Reported measurements

- CuSO4(H2O)5 (triclinic, 298 K): formation enthalpy (lab-measured) -2276.5 kJ/mol
- Sr5U3O14 (corrected for 4.4% SrUO4 impurity, 298.15 K): formation enthalpy (lab-measured) -7248.6 kJ/mol
- CaCO3 (298 K): formation enthalpy (lab-measured) -1207.6 kJ/mol
- Zn3(PO4)2(H2O)4 (α-hopeite, 298 K): formation enthalpy (lab-measured) -4102 kJ/mol
- AgNO3 (298 K): formation enthalpy (lab-measured) -120.5 kJ/mol
- Al0.15Cu0.85 ((Cu) solid solution, 298 K): formation enthalpy (lab-measured) -9.56 kJ/mol
- PbS: formation enthalpy (lab-measured) -94.1 kJ/mol
- WO2Cl2 (Immm, 298.15 K): formation enthalpy (lab-measured) -780.3 kJ/mol